According to lab measurements, TlI3 has a melting point of 129 °C.
According to lab measurements, S (S8 ring molecular form) has a melting point of 119 °C.
In the laboratory, NaNO3 shows a melting point of 305.5 °C.
In the laboratory, BiF5 shows a melting point of 154.4 °C.
According to lab measurements, NbSi2 (P6222, CrSi2 type) has a melting point of 1930 °C.
According to lab measurements, MgSiO3 (clinoenstatite, incongruent, begins to dissociate at 1557 C) has a melting point of 1577 °C.
In the laboratory, PSBr2Cl shows a melting point of -60 °C.
According to lab measurements, K2Ti6O13 has a melting point of 1370 °C.
In the laboratory, Cu(NO3)2(H2O)3 shows a melting point of 114 °C.
According to lab measurements, Cd (rounded to nearest 10 C) has a melting point of 320 °C.
According to lab measurements, K3Pr2Cl9 has a melting point of 615 °C.
In the laboratory, NbC (Fm-3m, B1 (rock salt)) shows a melting point of 3613 °C.